Reported measurements

compound	extinction coefficient (lab-measured)
Si (film, at 532 nm, 0.5 um film on sapphire, unexcited, 298 K)	0.035
Ag (at 10000 nm, 300 K)	79
U (at 488 nm)	3.5
Cu (at 405 nm, bulk sample)	2.3
Ni (film, at 1938 nm)	9.1
Pt (at 2000 nm)	9.7
GaAs (at 193 nm, 298 K)	2
Cu0.48Ni0.52 (at 589.3 nm, composition converted from 50 vol% Ni)	3.6
PbS (at 413.3 nm)	3
Co (at 476.8 nm, along c)	3.3
Al2O3 (R-3c, at 10000 nm, sapphire, along c)	0.02
Fe3O4 (visible light)	0.7
VO2 (film, at 1540 nm, metallic state, above the transition near 61 C)	3
Zn (at 630 nm)	5.5
VSi2 (P6222, at 590.4 nm, C40, along c)	2.9
Rb (film, at 404.7 nm)	0.37
Au (at 580 nm)	2.8
Au (film, at 200 nm, vacuum-deposited thin film)	1.2
CoSi2 (Fm-3m, film, at 620 nm, fluorite, epitaxial MBE film)	1.4
W (at 632.8 nm)	3.1
Cu (at 633 nm)	3.4
CrO3 (film, at 248 nm)	0.39
Be (at 4.4 nm)	0.0015
Ir (at 579 nm)	4.9